- Hg0.797Cd0.203Te (8.9e+14 carriers per cm³, at Fermi level, degenerate n-type, 77 K): electron mass (measured) 0.01 m_e
- HgTe (F-43m, zincblende): electron mass (measured) 0.031 m_e